compound	refractive index (measured)
Se (trigonal, zero-frequency limit, electronic part only, along c, 298 K)	3.41
NiF2 (at 589 nm, greatest principal value)	1.561
CaSO4(H2O)2 (at 589 nm, gypsum, greatest principal value)	1.53
InP (F-43m, sphalerite)	3.37
Be3Al2Si6O18 (at 589 nm, beryl, natural emerald, Chivor, Colombia, in the basal plane)	1.577
Ca2Al(PO4)2(OH) (P21/m, at 589 nm, bearthite, greatest principal value)	1.696
CsCr(SO4)2(H2O)12 (at 589 nm, alum, 279 to 285 K)	1.481
ZrO2 (film, evaporated film, visible)	2.1
CaMgB6O11(H2O)11 (C2/c, at 589 nm, inderborite, greatest principal value)	1.53
SrSO4 (at 589 nm, celestite, anisotropic crystal)	1.6237
LiTaO3 (at 550 nm, along c, 300 K)	2.18
Na8(WO4)Si6Al6O24 (at 589 nm, WO4-nosean)	1.49
SiO2 (amorphous, film, at 633 nm, ECR-CVD film, annealed 1 min at 1100 C)	1.469
MgO (at 2200 nm, periclase)	1.71
ZnS (at 405 nm, cubic)	2.545
Mg3B2(OH)6(PO4)2(H2O)6 (P-1, at 589 nm, lünebergite, least principal value)	1.522